Experiment gives WCl6 a melting point of 282 °C.

Experiments find that K2MgSi5O12 (α, isometric) has a melting point of 1089 °C.

Experiment gives Tl2S (hexagonal) a melting point of 448 °C.

Experiment gives Ta0.8Hf0.2C (approximate liquidus maximum, composition approximate) a melting point of 3930 °C.

Experiment gives Ba2Hg (incongruent) a melting point of 434 °C.

Experiment gives Fe2SiO4 (Pnma, fayalite) a melting point of 1200 °C.

Experiment gives K2HPO4(H2O)6 (semi-congruent) a melting point of 13 °C.

Experiments find that Cs11O3 has a melting point of 52.5 °C.